Values from experiment

composition, source, band gap [eV]
"Ga2O3 (R-3c, α, corundum)", lab-measured, 5.1
"SiC (α, 6H, 298 K)", lab-measured, 2.86
Si (crystalline silicon), lab-measured, 1.1
"AlN (P63mc, wurtzite, direct, 0 K)", lab-measured, 6.25
PtS2, lab-measured, 0.75
Bi3O4Cl, lab-measured, 2.8
CuInSe2, lab-measured, 1.1
"GaSb (thermal gap, extrapolated to 0 K)", lab-measured, 0.8
CdInSe2 (tetragonal), lab-measured, 1.4
"PbTe (Fm-3m, rocksalt, direct, 77 K)", lab-measured, 0.22
"InN (hexagonal, direct)", lab-measured, 0.64
"Cu2CdSnSe4 (I-42m, stannite, direct, average or recommended value, 300 K)", lab-measured, 0.94
Al0.477In0.523As (4 K), lab-measured, 1.51
La2O3 (hexagonal), lab-measured, 5.8
"B0.33Ga0.67As (direct, 2.8 wt% B, diode emission, 300 K)", lab-measured, 1.27
"GaAs (direct, Varshni fit extrapolated to 0 K, 0 K)", lab-measured, 1.52
"GaSb (direct, p-type, optical absorption edge, 300 K)", lab-measured, 0.72
"Si (Fd-3m, diamond, indirect, 0 K)", lab-measured, 1.15
"Ga0.468In0.532As (direct, lattice matched to InP, 7 K)", lab-measured, 0.8
Ar (solid), lab-measured, 14.16
"In2O3 (indirect, 298 K)", lab-measured, 2.6
CuIn0.76Ga0.24Se2 (film), lab-measured, 1.14
"BN (P63/mmc, hexagonal (h-BN), reflection)", lab-measured, 5.8
"GaP (F-43m, zincblende, indirect, 4 K)", lab-measured, 2.33